Li2PbSiS4
Band gap: 2.51 eV

CeIr2Si2
Band gap: 0 eV

Sm2Mn3Sb4S12
Band gap: 1.5 eV

Sm2Ti2S2O5
Band gap: 2.0 eV

KSmGeSe4
Band gap: 2.2 eV

CsCdSmSe3
Band gap: 2.47 eV